The conduction band of KInSnS₄ lies 2.3 eV above its valence band. For PdS, $E_g$ = 1.6 eV. TlS₂ has a wider band gap (1.4 eV) than TaS₃ (0.14 eV).